[measured] SiO2 (amorphous, at 404.7 nm, vitreous silica, type III silica, 1101 K): refractive index = 1.48
[measured] SiO2 (amorphous, at 762831 nm, fused silica, at 393 GHz): refractive index = 1.95
[measured] Co (at 632.8 nm): refractive index = 2.21
[measured] CaSiO3 (at 589 nm, wollastonite, natural mineral, about 3% of Ca replaced by Fe, Mn, Mg, Na, least principal value): refractive index = 1.619
[measured] CaMg(H2O)4Fe(OH)(PO4)2 (Pcca, at 589 nm, segelerite, least principal value): refractive index = 1.618
[measured] Ca2Mn3(PO4)3O2(H2O)3 (C2/c, at 589 nm, robertsite, middle principal value): refractive index = 1.82
[measured] Rb2Fe(SO4)2(H2O)6 (at 589 nm, greatest principal value): refractive index = 1.4977
[measured] K2SnCl6 (Fm-3m, at 589 nm, I1_1 type): refractive index = 1.6574
[measured] Y(NO3)3(H2O)4 (at 589 nm, least principal value): refractive index = 1.42
[measured] Ca2SiO4 (at 589 nm, form I, monoclinic, least principal value): refractive index = 1.717
[measured] Mn2(AsO4)(OH) (at 589 nm, sarkinite, middle principal value): refractive index = 1.8065
[measured] InP (at 619.9 nm, 300 K): refractive index = 3.5672
[measured] K(UO2)(AsO4)(H2O)3 (P4/ncc, at 589 nm, abernathyite, in the basal plane): refractive index = 1.608
[measured] HfO2 (film, at 633 nm, ion-beam sputtered, unheated substrate, 650 V, 300 mA): refractive index = 1.9467
[measured] GaAs0.875P0.125 (polycrystal, at 2070 nm, Se- or Te-doped, n~1e18 cm-3, 300 K): refractive index = 3.26
[measured] GaAs0.583P0.417 (polycrystal, at 780 nm, Se- or Te-doped, n~1e18 cm-3, 87 K): refractive index = 3.37
[measured] InAs (F-43m, zincblende, about 540-590 nm where possible): refractive index = 4.558
[measured] CdTe (ceramic, at 10000 nm, Irtran-6, sintered): refractive index = 2.67
[measured] BaF2 (at emission peak, 300 or 220 nm): refractive index = 1.5
[measured] InSb (F-43m, sphalerite, far infrared, below TO phonon (static), 298 K): refractive index = 4.22
[measured] Na6Te(MoO4)6(H2O)22 (at 589 nm, least principal value): refractive index = 1.577
[measured] TlISe (at 589 nm): refractive index = 2.7
[measured] Se (at 410 nm, in the basal plane): refractive index = 3.2483
[measured] KBr (at 2700 nm): refractive index = 1.537
[measured] NaCa2Al5Si5O20(H2O)6 (at 589 nm, thomsonite, natural, Yanai, slightly Ca-rich, middle principal value): refractive index = 1.512
[measured] CaMgSi2O6 (C2/c, at 589 nm, diopside, natural crystal from Ala, not iron-free, greatest principal value): refractive index = 1.6996
[measured] NaGaGe3O8 (at 589 nm, least principal value): refractive index = 1.638
[measured] Mn(OH)2 (P-3m1, at 589 nm, pyrochroite, in the basal plane): refractive index = 1.723
[measured] Ta2O5 (amorphous, film, at 500 nm, ion-beam sputtered, unannealed (25 C)): refractive index = 2.134
[measured] Mg1.2Fe0.8SiO4 (Pnma, at 589 nm, olivine, greatest principal value): refractive index = 1.753
[measured] NaAlSi2O6 (C2/c, at 589 nm, jadeite, natural crystal, greatest principal value): refractive index = 1.666
[measured] Ca3V8O22(H2O)15 (at 589 nm, sherwoodite, along c): refractive index = 1.735